Values from experiment

(Mg0.91Fe0.09)2SiO4 (Fd-3m, ringwoodite, 298 K) by measurement -> density 3701 kg/m³
As (most common modification) by measurement -> density 5730 kg/m³
ThO2 (cubic) by measurement -> density 10010 kg/m³
La2TiO5 (Pnma) by measurement -> density 5500 kg/m³
U (γ, 1173 K) by measurement -> density 17910 kg/m³
Rh (600 K) by measurement -> density 12330 kg/m³
Fe (approximate value) by measurement -> density 7900 kg/m³
Si3N4 (ceramic, hot-pressed, representative value) by measurement -> density 3200 kg/m³
Lu (293 K) by measurement -> density 9870 kg/m³
Cu (fcc, solid at the melting point) by measurement -> density 8382 kg/m³
Fe (293 K) by measurement -> density 7897 kg/m³
Co3O4 (Fd-3m, spinel) by measurement -> density 6070 kg/m³
Ga2O3 (R-3c, α) by measurement -> density 6480 kg/m³
Nb (standard conditions) by measurement -> density 8570 kg/m³
Cu (approximate, building-grade material) by measurement -> density 8940 kg/m³
LiF (cubic m3m) by measurement -> density 2601 kg/m³
Sn (bct, 293 K) by measurement -> density 7300 kg/m³
Sn (at STP) by measurement -> density 7280 kg/m³
Bi by measurement -> density 9804 kg/m³
Sb2O3 (293 K) by measurement -> density 5670 kg/m³
Ni (293 K) by measurement -> density 8910 kg/m³
Zr0.85Ca0.15O1.85 (Fm-3m, cubic fluorite) by measurement -> density 5485 kg/m³
C (pyrolytic graphite) by measurement -> density 2210 kg/m³
CrN by measurement -> density 6140 kg/m³
P (white (α-P4), 293 K) by measurement -> density 1820 kg/m³
Os by measurement -> density 22570 kg/m³
BaBr2 (297 K) by measurement -> density 4781 kg/m³
Pb (400 K) by measurement -> density 11230 kg/m³
S (Fddd, α, orthorhombic, A16, 353 K) by measurement -> density 2001.4 kg/m³
Ni (annealed, 298 K) by measurement -> density 8900 kg/m³
H2O (ice, 273 K) by measurement -> density 916 kg/m³
Cu (1273 K) by measurement -> density 8360 kg/m³